Measured properties

| composition | transition pressure [GPa], experimental |
|---|---|
| Te (upper of two listed transitions, 298 K) | 6.8647 |
| InAs (F-43m, zincblende, to NaCl structure (tentative), on pressure increase, 298 K) | 7 |
| PbZrO3 (powder, orthorhombic perovskite, to monoclinic phase III, approximate, 298 K) | 35 |
| Bi2O3 (β, to isostructural phase, second order, approximate) | 2 |
| K (oP8, MnP type, to tI4 (Sn type), 298 K) | 90 |
| GaFeO3 (Pnma, Pbnm, to reduced-volume Pbnm phase, increasing pressure, approximate) | 53 |
| Pb (I, to Pb II, 298 K) | 13.4 |
| Cs (Im-3m, bcc, to face-centred cubic, approximate, from resistivity discontinuity, 298 K) | 2.4 |
| Mg2SiO4 (α (olivine), to β (modified spinel), 1573 K) | 14.2 |
| Bi (Bi V (distorted bcc), to Bi VI (bcc), 298 K) | 7.67 |
| Bi (III, to Bi IV) | 7.4 |
| ZnS (rising pressure, 298 K) | 15.4 |
| Sn (I41/amd, beta-tin, to bct structure) | 9.5 |
| CdS (P63mc, wurtzite, to rock-salt structure, typical transformation condition, 293 K) | 3 |
| MgV2O6 (second structural transition, from the first high-pressure phase) | 17.3 |
| KHSO4 (III, to phase IV, 370.7 K) | 0.3923 |
| CuLaO2 (R-3m, polycrystal, delafossite, rhombohedral, to unidentified lower-symmetry phase) | 1.8 |
| Sb2O3 (high-pressure phase of β-Sb2O3, to amorphous, Ne medium) | 33 |
| PbCO3 (Pnma, cerussite, to post-aragonite phase, postulated P2122, 298 K) | 17 |
| AlSb (F-43m, zincblende, to beta-Sn structure, on loading) | 7.2 |
| Si (Si V, simple hexagonal, to Si VI, approximate) | 37 |
| P (incommensurately modulated (P-IV), to simple hexagonal (P-V)) | 137 |
| CaFe2As2 (to collapsed tetragonal, 50 K) | 0.3 |
| RbCl | 0.4903 |
| PrBi (Fm-3m, NaCl type, to distorted CsCl type) | 14 |
| Cs (Im-3m, bcc (Cs I), to fcc Cs II, 298 K) | 2.25 |
| Lu (hP4, to hR24) | 88 |
| Pb (Fm-3m, α (fcc, Cu type), to β, hcp Mg type) | 13.7 |
| Sn (to bct, 300 K) | 10.8 |
| PbO2 (low-pressure to high-pressure form, 298 K) | 0.98067 |
| NaN3 (rhombohedral, to monoclinic alpha phase, approximate, on compression, 298 K) | 1 |
| S (bco, to beta-Po type) | 162 |